Values from experiment

| composition | Poisson's ratio, lab-measured |
|---|---|
| SiC (F-43m, polycrystal, β, cubic, CVD material) | 0.16 |
| Al2O3 (ceramic, ceramic body) | 0.2 |
| V (298 K) | 0.37 |
| Ag (polycrystal, >99% pure, annealed, 298 K) | 0.37 |
| Sn (polycrystal, annealed, commercial purity) | 0.36 |
| CeIrIn5 (nu_ca, stress along c, strain along a, derived from measured elastic moduli, along c, 295 K) | 0.27 |
| Pd (fcc, load along [110], transverse strain along [1-10]; from measured elastic constants, along [110], 300 K) | -0.049 |
| Re | 0.293 |